| composition | Debye temperature [K], measured |
|---|---|
| Be (from heat capacity at T near half the Debye temperature, calorimetric) | 980 |
| Ni (fit to 10-300 K data, corrected from isotope to natural element) | 431 |
| TlBr (Pm-3m) | 116 |
| Ce (low-temperature limit, calorimetric) | 179 |
| ZnS | 349 |
| Pd (gas-free, diffraction) | 267 |
| Hg (solid, average over temperature range of specific-heat data, calorimetric) | 90 |
| Ba8Ni3.1Si42.9 (type-I clathrate, calorimetric) | 424 |
| Cu (Fm-3m, fcc, elastic, 0 K) | 344 |
| K (value at absolute zero) | 89.4 |
| Ca (fitted where Cv is about half the Dulong-Petit value, calorimetric) | 230 |
| YBa2Cu3O7 (nominal oxygen content, calorimetric) | 380 |